Reported measurements

FeOOH (goethite (α), with weak superimposed ferromagnetism) | lab-measured | magnetic order antiferromagnetic